NaI (powder, isothermal) was studied experimentally, and its pressure derivative of the bulk modulus equals 5.7.